Reported measurements

| formula | thermal conductivity [W/(cm K)], experimental |
|---|---|
| Be3Al2Si6O18 (P6/mcc, beryl, green natural crystal, along c, 516.2 K) | 0.042 |
| Zr (purity at least 99.9%, 3 K) | 0.33 |